Laboratory data

ZnWO4 (P2/c, wolframite, highest Raman-active mode (Ag); infrared modes not listed) | experimental | highest zone-centre phonon 906.9 cm⁻¹
BaF2 (Fm-3m, fluorite, F1u LO mode) | experimental | highest zone-centre phonon 338 cm⁻¹